Experiment gives Ni2P (P-62m, Fe2P type, annealed at 850 C, multiphase sample) a unit cell of a = 5.865 Å.

Experiments find that ZnCo2O4 (Fd-3m, spinel) has a unit cell of a = 8.108 Å.

Experiments find that Ca5(PO4)3F (P63/m, fluorapatite, 298 K) has a unit cell of a = 9.369 Å, c = 6.884 Å.

Experiments find that Mg(OH)2 (P-3m1, brucite type) has a unit cell of a = 3.142 Å.